Laboratory data

MnO2 (298 K) by measurement -> density 5026 kg/m³
Fe0.661Ni0.339 (293.15 K) by measurement -> density 8130 kg/m³